{"formula": "Mg", "source": "lab-measured", "linear thermal expansion coefficient [10⁻⁶/K]": 27}
{"formula": "KF (100 to 600 K)", "source": "lab-measured", "linear thermal expansion coefficient [10⁻⁶/K]": 33}